Values from experiment

Experiments find that (CaO)4(Al2O3)3(H2O)3 (orthorhombic) has a density of 2.71 g/cm³. Experiment gives Pb (chemical lead, 298 K) a density of 11.34 g/cm³. Experiment gives BaGa2SnSe6 (trigonal, calculated from X-ray cell, 153 K) a density of 5.253 g/cm³. Experiments find that Li3AlP2 (orthorhombic) has a density of 1.866 g/cm³. Experiment gives Al13Fe4 (C2/m, monoclinic) a density of 3.8415 g/cm³. Experiments find that TaC (cubic) has a density of 14.48 g/cm³. Experiments find that NH3B3H7 (tetragonal, calculated from lattice parameters, 298 K) has a density of 0.765 g/cm³. Experiments find that NaEr(SO4)2 has a density of 4.1 g/cm³. Experiments find that NaCa2Mg5AlSi7O22F2 (fluor-edenite) has a density of 3.076 g/cm³. Experiment gives La5B2N6 (monoclinic) a density of 6.55 g/cm³. Experiment gives ZnCO3 (R-3c, smithsonite) a density of 4.45 g/cm³. Experiments find that NiFe2O4 (Fd-3m, inverse spinel, X-ray density, 298 K) has a density of 5.37 g/cm³. Experiments find that Co2SiO4 (orthorhombic, 298 K) has a density of 4.63 g/cm³. Experiments find that Fe(NH4)2Cl5(H2O) (298 K) has a density of 1.99 g/cm³. Experiments find that CaSiO3 (wollastonite (β)) has a density of 2.915 g/cm³. Experiment gives TaC (cubic) a density of 14.4 g/cm³. Experiments find that Na2SO4(H2O)10 (monoclinic, 298 K) has a density of 1.46 g/cm³. Experiments find that Th (fcc) has a density of 11.72 g/cm³. Experiments find that Rb2NaMoF6 (Fm-3m, powder, elpasolite) has a density of 4.13 g/cm³. Experiment gives Co (specific gravity at 60/60 F) a density of 8.9 g/cm³. Experiment gives K2(UO2)2(PO4)2(H2O)6 (meta-ankoleite) a density of 3.54 g/cm³. Experiment gives Ba3Cu1.2Zn0.4Mn0.4Fe24O41 (P63/mmc, ceramic, Z-type hexaferrite, 298 K) a density of 5.36 g/cm³. Experiment gives Fe3(PO4)2(H2O)8 (C2/m, vivianite, calculated from X-ray cell) a density of 2.696 g/cm³. Experiment gives Si3N4 (ceramic, 96% purity) a density of 3.18 g/cm³.